Values from experiment

PuP (Fm-3m, NaCl type, 873 K) by measurement -> thermal conductivity 0.0769 W/(cm K)
C (Fd-3m, film, diamond, high-quality CVD film) by measurement -> thermal conductivity 21 W/(cm K)
MgO (recommended values, 99.96% pure, 200 K) by measurement -> thermal conductivity 0.94 W/(cm K)
Ga0.55In0.45Sb (polycrystal, n- or p-type, Te or Zn doped, 700 K) by measurement -> thermal conductivity 0.033 W/(cm K)